Band gap
- Cu3YTe3: 0.72 eV
- Y2Fe14B: 0 eV
- Pb3Y: 0 eV
- YMoB4: 0.28 eV